Experimental results

Tl2CO3 was studied experimentally, and its heat of fusion equals 18.41 kJ/mol.
CoO (Fm-3m, rock-salt (B1)) was studied experimentally, and its heat of fusion equals 40.2 kJ/mol.
As measured, SiO2 (quartz) is found to have a heat of fusion of 8.53 kJ/mol.
NaCN was studied experimentally, and its heat of fusion equals 18 kJ/mol.
As measured, Li2SO4 (I) is found to have a heat of fusion of 7.53 kJ/mol.
V (bcc, mean of two calorimetric measurements) was studied experimentally, and its heat of fusion equals 23.02 kJ/mol.
As measured, Al2O3 (R-3c, α, approximate, quoted at 25 C) is found to have a heat of fusion of 109 kJ/mol.
As (at the triple point, sublimes at ambient pressure) was studied experimentally, and its heat of fusion equals 24.44 kJ/mol.
Al2O3 (α) was studied experimentally, and its heat of fusion equals 118.41 kJ/mol.
PbSe was studied experimentally, and its heat of fusion equals 49 kJ/mol.
CdS (given as heat of crystallization) was studied experimentally, and its heat of fusion equals 58 kJ/mol.
NbCl5 was studied experimentally, and its heat of fusion equals 33.85 kJ/mol.
Na2Si2O5 was studied experimentally, and its heat of fusion equals 35.4 kJ/mol.
As measured, Sr is found to have a heat of fusion of 7.43 kJ/mol.
As measured, La (bcc) is found to have a heat of fusion of 6.2 kJ/mol.
As measured, Dy is found to have a heat of fusion of 11.35 kJ/mol.
As measured, I2 (orthorhombic) is found to have a heat of fusion of 15.52 kJ/mol.
As measured, HgBr2 is found to have a heat of fusion of 16.57 kJ/mol.
As measured, H2O (ice I, 273.15 K) is found to have a heat of fusion of 6 kJ/mol.
Pt was studied experimentally, and its heat of fusion equals 22.11 kJ/mol.
As measured, Fe is found to have a heat of fusion of 14 kJ/mol.
As measured, Nb2O5 (α) is found to have a heat of fusion of 102.93 kJ/mol.
As measured, Ca2Fe2O5 is found to have a heat of fusion of 151.1 kJ/mol.
As measured, Ta (bcc) is found to have a heat of fusion of 36.57 kJ/mol.
HgI2 was studied experimentally, and its heat of fusion equals 18.9 kJ/mol.
PbI2 was studied experimentally, and its heat of fusion equals 25.15 kJ/mol.
Ne (Fm-3m, fcc) was studied experimentally, and its heat of fusion equals 0.33 kJ/mol.
As measured, Na2B4O7 is found to have a heat of fusion of 76.9 kJ/mol.
As measured, TaBr5 is found to have a heat of fusion of 45.5 kJ/mol.
HBr (solid) was studied experimentally, and its heat of fusion equals 2.4 kJ/mol.
TiCl4 was studied experimentally, and its heat of fusion equals 9.966 kJ/mol.
As measured, Na2Si2O5 (enthalpy term of linear Gibbs energy of fusion) is found to have a heat of fusion of 35.56 kJ/mol.